composition & method & melting point [°C] \\
\hline
Pt0.899Ir0.101 (10% Ir, taken as weight percent) & experiment & 1800 \\
SmF2 & experiment & 1420 \\
Cu2FePbSe4 (orthorhombic, congruent) & experiment & 557 \\
AsCl3 & experiment & -16 \\
BaMg2F5 (incongruent) & experiment & 942 \\
LiNbO3 & experiment & 1270 \\
Re7B3 (hexagonal, approximate) & experiment & 2000 \\
Re2Te5 & experiment & 935 \\
SiO2 (hexagonal) & experiment & 1420 \\
RbHgCl3 & experiment & 275 \\
TaB2 (hexagonal) & experiment & 3100 \\
SeO3 & experiment & 121 \\
InSb (F-43m, zincblende, high purity) & experiment & 525 \\
Li2CdGeS4 (on heating, residual flux present, possibly incongruent) & experiment & 892 \\
W2C (congruent, maximum of melting curve) & experiment & 2780 \\
RbSn2Cl5 & experiment & 223 \\
Cu0.935Ni0.065 & experiment & 1100 \\
Sn & experiment & 232 \\
TiO2 & experiment & 1860 \\
UN (Fm-3m, rock salt) & experiment & 2850 \\
Rb (bcc) & experiment & 39 \\
TiN (Fm-3m, NaCl type, at 0.1 MPa) & experiment & 2930 \\
CsHSO4 (tetragonal) & experiment & 217 \\
P (white (P4)) & experiment & 44 \\